Experimental results

- Si (n-type Si, lattice-matched type B interface, with NiSi2): Schottky barrier for electrons (measured) 0.78 eV
- Si (n-type, approximate, with Pt, 300 K): Schottky barrier for electrons (measured) 0.9 eV